Laboratory data

In the laboratory, SnOS (experimental, not X-ray) shows a density of 5.31 g/cm³.
In the laboratory, Ca3Al2Si3O12 (garnet, 298 K) shows a density of 3.617 g/cm³.
In the laboratory, Nd4W3O15 (P42/nmc, X-ray density) shows a density of 7.37 g/cm³.
In the laboratory, Er (298 K) shows a density of 9.05 g/cm³.
In the laboratory, FeS2 (Pnnm, marcasite, given as specific gravity) shows a density of 4.89 g/cm³.
According to lab measurements, HFe(SO4)2(H2O)4 (Pnma, rhomboclase, measured specific gravity) has a density of 2.23 g/cm³.
In the laboratory, FeBr2 shows a density of 4.62 g/cm³.
According to lab measurements, W has a density of 19.23 g/cm³.
In the laboratory, Li2Mg2Si2S6 (calculated from X-ray cell) shows a density of 2.367 g/cm³.
In the laboratory, Be3Al2Si6O18 (P6/mcc, beryl) shows a density of 2.66 g/cm³.
In the laboratory, AlBr3(H2S) (P-3m1) shows a density of 2.81 g/cm³.
In the laboratory, GeS2 (α (high-temperature form)) shows a density of 2.935 g/cm³.
In the laboratory, LiB3O5 (orthorhombic) shows a density of 2.47 g/cm³.
According to lab measurements, Ni3S4 (polydymite, 298 K) has a density of 4.746 g/cm³.
According to lab measurements, Pb (near STP) has a density of 11.342 g/cm³.
In the laboratory, BaF2 (Fm-3m, fluorite type, X-ray density) shows a density of 4.894 g/cm³.
According to lab measurements, Ce(CO3)F (P-62c, bastnäsite) has a density of 5.02 g/cm³.
According to lab measurements, Sm (P63/mmc, β, hcp, phase stabilized by impurities, 723 K) has a density of 7.353 g/cm³.
In the laboratory, RhBe2 shows a density of 6.775 g/cm³.
According to lab measurements, As2S3 (orpiment, specific gravity of natural mineral) has a density of 3.5 g/cm³.
According to lab measurements, Sn (specific gravity relative to water) has a density of 7.29 g/cm³.
In the laboratory, BaBr2(H2O)2 (specific gravity) shows a density of 3.69 g/cm³.
According to lab measurements, CdAl2Se4 (tetragonal, chalcopyrite type, experimental) has a density of 4.5 g/cm³.
According to lab measurements, Cu(UO2)2(PO4)2(H2O)12 (torbernite) has a density of 3.2 g/cm³.